Re₆S₈Br₂
Band-gap energy: 1.7 eV

Ga₄SnS₇
Band-gap energy: 3.1 eV